{"formula": "EuPt4Ge12 (Im-3, filled skutterudite, for Eu-Ge)", "source": "experimental", "bond length [Å]": 3.3289}